Laboratory data

- CrF3: cohesive energy (measured) 4.3 eV per atom
- Pb: cohesive energy (measured) 2 eV per atom
- Yb (Fm-3m, fcc): cohesive energy (measured) 1.7 eV per atom
- Hg (solid, 0 K): cohesive energy (measured) 0.65 eV per atom
- Ga (sublimation energy): cohesive energy (measured) 2.9 eV per atom
- SrO: cohesive energy (measured) 5.2 eV per atom
- I (enthalpy of atomisation at 298 K, 298 K): cohesive energy (measured) 1.1 eV per atom
- Li (heat of sublimation): cohesive energy (measured) 1.7 eV per atom
- I (enthalpy of formation of gaseous atoms, 298 K): cohesive energy (measured) 1.1 eV per atom
- Ta (Im-3m, bcc, sublimation enthalpy at 298 K, 298 K): cohesive energy (measured) 8.1 eV per atom
- OsS2: cohesive energy (measured) 5.2 eV per atom
- HfO2 (monoclinic, 0 K): cohesive energy (measured) 7.7 eV per atom